Laboratory data

composition	transition pressure (measured) [GPa]
InN (P63mc, wurtzite, to rocksalt)	12
Te (to bco)	6
Zr (to bcc, 300 K)	35
Ti (polycrystal, α, to omega phase, shock loading, high purity, 298 K)	10
Ba8Si46 (clathrate, to amorphous, approximate onset on compression, 298 K)	40
BaFe1.6Cr0.4As2 (I4/mmm, powder, ThCr2Si2 type, tetragonal, to collapsed tetragonal, approximate, 298 K)	15
Ge (I41/amd, β-Sn, to orthorhombic Imma, approximate)	75
FeO (to metallic state)	70
ZnS (F-43m, zincblende, to NaCl-type, approximate)	15
CdS (Fm-3m, powder, NaCl, to CdS-III, orthorhombic distorted NaCl structure)	51
RbBr	0.45
Bi2MoO6 (second pressure-induced transition, approximate, from the intermediate high-pressure phase)	7
KCl	2
Cs (Fm-3m, fcc (Cs III), to tetragonal ct(4) Cs IV)	4.3
Ho (to hR9)	7
Fe2SiO4 (olivine, to spinel (first formed), approximate, 1273 K)	6
H2O (ice I, to ice II, 198.15 K)	0.18
Cs (Im-3m, cI2, W type (bcc), to cF4, Cu type (fcc), 298 K)	2.3
Ba	5.5
P (Cmce, black, orthorhombic, to rhombohedral, 298 K)	5.5
HgTe (F-43m, zincblende, to cinnabar, on pressure increase, 298 K)	1.3
AlN (P63mc, wurtzite, to rocksalt, bulk, approximate)	20
Am (P63/mmc, hP4-La (dhcp), to cF4-Cu type (fcc), 298 K)	6.1
SmTe (Fm-3m, NaCl type, isostructural transition with valence change II to III)	7
GaAs (amorphous, to orthorhombic GaAs(III), approximate, on recompression of pressure-amorphized sample)	27
CO2 (molecular solid, to non-molecular amorphous form, 298 K)	65
NaClO3 (between phases II and IV, 408 K)	2.8
KHSO4 (between modifications III and IV, 389.6 K)	0.29
FeCl2 (rhombohedral, to hexagonal CdI2-type structure, approximate)	0.4
Si (Fd-3m, diamond, to beta-tin structure, 298 K)	11
Fe2O3 (R-3c, corundum, to Rh2O3-II type, metallic non-magnetic; phases coexist 42-58 GPa, 298 K)	50
Hg0.91Mn0.09Te (cinnabar, to NaCl structure)	10